Measured properties

| composition | monoclinic angle β [°], measured |
|---|---|
| BaMgP2O7 (form I, alpha-Ca2P2O7 type) | 91 |
| MoO2 (monoclinic) | 121 |
| Na2CdMnFe(PO4)3 (alluaudite type) | 115 |
| Fe9O3(Si6O17)(OH)5 (deerite) | 107 |
| CsSbSe2 | 102 |
| Zn0.73Mg0.16Mn0.08Fe0.99(SO4)2.04(OH)0.82(H2O)7 (zincobotryogen, natural crystal, microprobe composition) | 100 |
| Na2S2O3 | 97 |
| Na1.50Ca8.25Al6O18 (monoclinic) | 90 |